{"formula": "PbCN2 (293 K)", "source": "measured", "density [g/cm³]": 6.6}